Laboratory data

formula & method & superconducting temperature [K] \\
\hline
Fe1.02Se (P4/nmm, tetragonal) & experiment & 7 \\
URu2Si2 (I4/mmm, ThCr2Si2 type) & experiment & 0.8 \\
YBa2Cu3O7 (oxygen deficiency y near 0) & experiment & 92 \\
Tl2Ba2CuO6 (I4/mmm, Tl-2201) & experiment & 90 \\